Measured properties

According to lab measurements, TaC has a superconducting temperature of 10.1 K.

In the laboratory, ZrAl2 shows a superconducting temperature of 0.3 K.

In the laboratory, KRb2C60 (fcc) shows a superconducting temperature of 26 K.

In the laboratory, Mo0.5Re0.5 (P42/mnm, sigma) shows a superconducting temperature of 4.7 K.